Q: What Pockels coefficient has been measured for BaTiO3 (at 546 nm, tetragonal 4mm, r13, 303 K)?
A: 8 pm/V.

Q: What Pockels coefficient has been measured for AgGaS2 (r41, unclamped)?
A: 4 pm/V.

Q: What Pockels coefficient has been measured for Ag3AsS3 (at 632.8 nm, proustite, r22, clamped)?
A: 1.1 pm/V.

Q: What Pockels coefficient has been measured for LiNbO3 (at 500 nm, trigonal, r22)?
A: 6.6 pm/V.

Task: give the experimental result for ZnO (at 3390 nm, r13, clamped).
Answer: Pockels coefficient 0.96 pm/V

Q: What Pockels coefficient has been measured for LiNbO3 (at 632.8 nm, r13, clamped, congruent Li/Nb=0.972)?
A: 9.1 pm/V.

Task: give the experimental result for LiNbO3 (at 500 nm, trigonal, r13).
Answer: Pockels coefficient 9 pm/V

Q: What Pockels coefficient has been measured for BaTiO3 (at 550 nm, r13, 300 K)?
A: 8 pm/V.

Q: What Pockels coefficient has been measured for LiNbO3 (at 3390 nm, rc, unclamped)?
A: 16 pm/V.

Q: What Pockels coefficient has been measured for CuGaS2 (I-42d, at 632.8 nm, chalcopyrite, r63, clamped)?
A: 1.4 pm/V.

Task: give the experimental result for KH2PO4 (r63).
Answer: Pockels coefficient 11 pm/V

Task: give the experimental result for Ba2NaNb5O15.
Answer: Pockels coefficient 56 pm/V